| Compound | Bandgap (eV) |
|---|---|
| NaInSnS4 | 2.4 |
| CsInSn2S6 | 2.47 |